Values from experiment

[experimental] ZnO (film, doped with 12 at.% Al (nominal), annealed at 400 C, UV absorption spectra): optical gap = 3.0 eV
[experimental] SiC (P63mc, 6H, exciton gap, 2 K): optical gap = 3.0 eV
[experimental] SrO (optical measurements): optical gap = 6.1 eV
[experimental] WS2 (monolayer, A exciton absorption peak, single layer, optical absorbance, 300 K): optical gap = 2.0 eV
[experimental] SnO2 (P42/mnm, rutile, direct transition fit, E parallel c, optical absorption, along c): optical gap = 3.9 eV
[experimental] CdTe (film, cubic, as-deposited, electroplated at 55 C, Tauc plot): optical gap = 1.5 eV
[experimental] C (amorphous, film, diamond-like carbon, laser-ablated from graphite, 1064 nm, 5e11 W/cm2, 25% sp2): optical gap = 1.0 eV
[experimental] IrP2 (arsenopyrite, crystals containing 0.24 wt% Sn and 0.006 wt% Cu, optical absorption, 295 K): optical gap = 1.1 eV
[experimental] ZnS (P63mc, wurtzite, A exciton peak energy, not corrected for exciton binding, wavelength-modulated reflectance, 297 K): optical gap = 3.8 eV
[experimental] Si (amorphous, film, hydrogenated a-Si:H, typical value, depends on preparation, Tauc plot): optical gap = 1.7 eV
[experimental] LiNbO3 (film, laser-deposited in 0.06 mbar oxygen, annealed at 400 C in oxygen, optical absorption, 298 K): optical gap = 3.6 eV
[experimental] InSb (F-43m, zincblende, 293 K): optical gap = 0.2 eV